Measured properties

Experiments find that SiC (ceramic) has a Young's modulus of 420 GPa.
Experiment gives TiO2 (P42/mnm, polycrystal, rutile, 298 K) a Young's modulus of 284.2 GPa.
Experiment gives Ni (polycrystal, commercially pure nickel, grade Ni200, 573 K) a Young's modulus of 190 GPa.
Experiment gives Al0.1CoCrFeNi (fcc) a Young's modulus of 203 GPa.
Experiments find that SiC (ceramic, sintered, 1260 K) has a Young's modulus of 400 GPa.
Experiment gives SiC (ceramic, hot-pressed with about 2 wt% BeO) a Young's modulus of 400 GPa.
Experiments find that Al2O3 (R-3c, sapphire) has a Young's modulus of 450 GPa.
Experiments find that Cr2AlC (polycrystal, hot-pressed with excess Al, single-phase, 298 K) has a Young's modulus of 278 GPa.
Experiment gives Si3N4 (one of two listed values) a Young's modulus of 280 GPa.
Experiment gives C (carbon whisker, 2-10 micron, along whisker axis) a Young's modulus of 1030 GPa.
Experiment gives C (amorphous, vitreous carbon) a Young's modulus of 21.57 GPa.
Experiment gives Ag (along [111]) a Young's modulus of 114.74 GPa.
Experiments find that Al2O3 (R-3c, sapphire, c-axis orientation of 30 degrees) has a Young's modulus of 379 GPa.
Experiment gives Al87Co8.7Ce4.3 (amorphous) a Young's modulus of 63 GPa.
Experiment gives Si (nanobeam about 255 nm thick, about 20% error, along [110]) a Young's modulus of 182 GPa.
Experiments find that Al2O3 (ceramic, hot-pressed, 293 K) has a Young's modulus of 370.7 GPa.